Reported measurements

NaMgF3 (perovskite (orthorhombic), 298 K) by measurement -> elastic constant C22 147.3 GPa